Laboratory data

[lab-measured] Be: superconducting temperature = 0.024 K
[lab-measured] La0.8Sm0.2O0.5F0.5BiS2 (polycrystal, zero resistance, ambient pressure): superconducting temperature = 3.2 K